Measured properties

compound, source, heat capacity [cal/(mol K)]
"Nb (Im-3m, bcc)", experimental, 6.012
"Al (mean between 0 and 100 C, 273 to 373 K)", experimental, 5.83